Values from experiment

composition, source, unit cell
Rb4P4O12Te(OH)6(H2O)2, experimental, "a = 10.049 Å, b = 11.73 Å, c = 17.34 Å"
SrLaGaO4 (tetragonal), experimental, "a = 3.84 Å, c = 12.68 Å"
"Ga2Te3 (F-43m, zinc blende)", experimental, a = 5.901 Å
"Cu2Se (high-temperature cubic, 443 K)", experimental, a = 5.84 Å